- PbFCl (P4/nmm, matlockite, measured specific gravity): density (experimental) 7.1 g/cm³